[experimental] KBr (nominal value for 0.25-25 um passband): refractive index = 1.5